Experimental results

In the laboratory, (Y0.7Th0.3)2C3.1 (I-43d, Pu2C3 type, high-pressure synthesized) shows a superconducting temperature of 17 K.
According to lab measurements, ErMo6Se8 has a superconducting temperature of 6.2 K.
In the laboratory, Nb (bcc) shows a superconducting temperature of 9 K.
In the laboratory, YGe2 (ThSi2 type) shows a superconducting temperature of 3.8 K.
According to lab measurements, YBa2Cu4O8 (Y-124) has a superconducting temperature of 80 K.
According to lab measurements, Nb3Si (tetragonal) has a superconducting temperature of 0.29 K.
In the laboratory, Mo0.1Re0.1Ru0.55Rh0.1Ti0.15 (P63/mmc, hcp) shows a superconducting temperature of 2.1 K.
According to lab measurements, Pb (EPT-76 assigned reference temperature) has a superconducting temperature of 7.1999 K.
In the laboratory, Bi1.5Pb0.5Sr2Ca2Cu3O10 (ceramic, high-Tc phase, pseudotetragonal, zero-resistance offset, nominal composition, oxygen content not determined) shows a superconducting temperature of 105 K.
According to lab measurements, Zr80Sn20 (Pm-3n, A15, rapidly quenched) has a superconducting temperature of 0.92 K.
According to lab measurements, AuIn2 (approximate value) has a superconducting temperature of 0.2 K.
In the laboratory, Ba0.86La0.14Fe2As2 (film, onset, epitaxial film, maximum of dome) shows a superconducting temperature of 22.4 K.